According to lab measurements, Zn(NH3)4B8H8 (P42/nmc, for Zn-N) has a bond length of 2.05 Å.

In the laboratory, Fe7W6 (R-3m, μ, shortest W-W distance, for W-W) shows a bond length of 2.635 Å.

According to lab measurements, Sn3(PO4)2 (grand mean over phosphate tetrahedra, for P-O) has a bond length of 1.535 Å.

According to lab measurements, NbO2 (tetragonal rutile superstructure, shorter of two alternating metal-metal distances along chain, for Nb-Nb) has a bond length of 2.71 Å.